Experimental results

composition & method & elastic constant C12 [GPa] \\
\hline
Fe (fcc, 1428 K) & experiment & 122 \\
Hf (P63/mmc, hcp, 298 K) & experiment & 77 \\
Cd0.7Mn0.3Te (F-43m, zincblende) & experiment & 36 \\
Zn (adiabatic, 298 K) & experiment & 34 \\
K & experiment & 3.2 \\
Al2O3 (corundum, 298 K) & experiment & 162 \\
KF (295 K) & experiment & 15 \\
InSb (F-43m, zincblende, 298 K) & experiment & 37 \\
TlCl & experiment & 16 \\
NaBr (Fm-3m, NaCl type, 4.2 K) & experiment & 9.9 \\
MgO (Fm-3m, rocksalt) & experiment & 93 \\
NaF & experiment & 26 \\